Researchers measured Yb (clean surface, 1000 eV primary energy) and found that its bulk plasmon energy is 9 eV. When Ag (film, resonance shifted by interband transitions) is measured, the bulk plasmon energy is 3.8 eV. Researchers measured ZrSe2 (all 16 valence electrons, q perpendicular to c, in the basal plane) and found that its bulk plasmon energy is 19 eV. When Mg (film) is measured, the bulk plasmon energy is 10 eV. Researchers measured C (graphite, pi plasmon only) and found that its bulk plasmon energy is 6.5 eV. Researchers measured Ag (volume plasmon at zero wave vector) and found that its bulk plasmon energy is 3.8 eV. When C (graphite, pi plasmon, approximate, peak of energy loss function) is measured, the bulk plasmon energy is 7 eV. Researchers measured Al and found that its bulk plasmon energy is 15 eV. Researchers measured Sn (I41/amd, white tin) and found that its bulk plasmon energy is 14 eV. Researchers measured Yb2O3 (film, oxide formed on Yb surface, 1000 eV primary energy) and found that its bulk plasmon energy is 15 eV. Researchers measured ZnSe and found that its bulk plasmon energy is 16 eV. Researchers measured Sn (averaged over plasmon momenta, slightly above long-wavelength limit) and found that its bulk plasmon energy is 14 eV. Researchers measured Ti0.86Mo0.14 (Im-3m, β (bcc)) and found that its bulk plasmon energy is 18 eV. When GaP (crystalline) is measured, the bulk plasmon energy is 16 eV. When NbS2 (all 17 valence electrons, q perpendicular to c, in the basal plane) is measured, the bulk plasmon energy is 22 eV. Researchers measured Si (crystalline) and found that its bulk plasmon energy is 16 eV. Researchers measured InN and found that its bulk plasmon energy is 16 eV. Researchers measured PbTe and found that its bulk plasmon energy is 14 eV. When Ca is measured, the bulk plasmon energy is 8.8 eV. When Li is measured, the bulk plasmon energy is 7.5 eV. Researchers measured C (Bernal graphite, sigma plasmon, long wavelength) and found that its bulk plasmon energy is 25 eV. When Ag is measured, the bulk plasmon energy is 3.8 eV. Researchers measured As2S3 (along b) and found that its bulk plasmon energy is 20 eV. When LiCl (Fm-3m, NaCl structure) is measured, the bulk plasmon energy is 16 eV.